Reported measurements

## Al
Measured results
Debye temperature: 390 K